Measurements on Mo (Im-3m, bcc, 273 to 373 K) yield a linear thermal expansion coefficient of 5 10⁻⁶/K.
By experiment, one obtains for KZr2(PO4)3 (R-3c, rhombohedral, NaZr2(PO4)3 type, average linear coefficient, 293 to 1273 K) a linear thermal expansion coefficient of -0.4 10⁻⁶/K.
By experiment, one obtains for C60 (powder) a linear thermal expansion coefficient of 21 10⁻⁶/K.
By experiment, one obtains for S (298 K) a linear thermal expansion coefficient of 55 10⁻⁶/K.
By experiment, one obtains for Cu (commercially pure wrought copper, C10100-C10300, 293 to 473 K) a linear thermal expansion coefficient of 17.3 10⁻⁶/K.
By experiment, one obtains for ZnO (P63mc, wurtzite, high temperature, along a) a linear thermal expansion coefficient of 8.25 10⁻⁶/K.
By experiment, one obtains for BeO (ceramic, mean up to the upper temperature) a linear thermal expansion coefficient of 7.6 10⁻⁶/K.
Measurements on Mo2C yield a linear thermal expansion coefficient of 5.81 10⁻⁶/K.
By experiment, one obtains for Mg (P63/mmc, hcp, 293 to 573 K) a linear thermal expansion coefficient of 28 10⁻⁶/K.
By experiment, one obtains for Pd (293 to 1273 K) a linear thermal expansion coefficient of 13.6 10⁻⁶/K.
By experiment, one obtains for Fe2O3 a linear thermal expansion coefficient of 12.5 10⁻⁶/K.
Measurements on Ti (α, 293 to 373 K) yield a linear thermal expansion coefficient of 8 10⁻⁶/K.
Measurements on SiO2 (amorphous, fused silica, 423 K) yield a linear thermal expansion coefficient of 0.75 10⁻⁶/K.
By experiment, one obtains for U (α, along a, 298 to 598 K) a linear thermal expansion coefficient of 26.5 10⁻⁶/K.
By experiment, one obtains for Mn (α) a linear thermal expansion coefficient of 22 10⁻⁶/K.
Measurements on Cu0.951Zn0.049 (5 wt% Zn) yield a linear thermal expansion coefficient of 18 10⁻⁶/K.
Measurements on Sb (298 K) yield a linear thermal expansion coefficient of 11.29 10⁻⁶/K.
Measurements on Nb (273 to 373 K) yield a linear thermal expansion coefficient of 7.3 10⁻⁶/K.
Measurements on Si3N4 (P63/m, β, bulk, 298 to 773 K) yield a linear thermal expansion coefficient of 1.47 10⁻⁶/K.
Measurements on MgF2 (in the basal plane, 300 K) yield a linear thermal expansion coefficient of 9 10⁻⁶/K.
By experiment, one obtains for CuCl (F-43m, sphalerite, pressed samples, 300 K) a linear thermal expansion coefficient of 12 10⁻⁶/K.
By experiment, one obtains for LiYF4 (along c) a linear thermal expansion coefficient of 8.3 10⁻⁶/K.
Measurements on Fe (273 K) yield a linear thermal expansion coefficient of 11.45 10⁻⁶/K.
By experiment, one obtains for Pt (293 K) a linear thermal expansion coefficient of 8.87 10⁻⁶/K.
By experiment, one obtains for BaZr4P6O24 (along a) a linear thermal expansion coefficient of 5.4 10⁻⁶/K.
Measurements on (LaAlO3)0.3(Sr2AlTaO6)0.7 yield a linear thermal expansion coefficient of 8 10⁻⁶/K.
Measurements on TiO2 (polycrystal, 298 to 1773 K) yield a linear thermal expansion coefficient of 9.5 10⁻⁶/K.
Measurements on Mg2Si2O6 (protoenstatite, mean above 1087 °C, along b) yield a linear thermal expansion coefficient of 38.1 10⁻⁶/K.
Measurements on U (α, along b, 800 K) yield a linear thermal expansion coefficient of -17 10⁻⁶/K.
By experiment, one obtains for NiSi2 a linear thermal expansion coefficient of 16 10⁻⁶/K.
Measurements on La2Ce2O7 (ceramic, defect fluorite, 1473 K) yield a linear thermal expansion coefficient of 14 10⁻⁶/K.
Measurements on LiAlSiO4 (β-eucryptite, average coefficient, in the basal plane) yield a linear thermal expansion coefficient of 8.2 10⁻⁶/K.